Band gap
- UIr2Si2: 0 eV
- ErIr4B4: 0 eV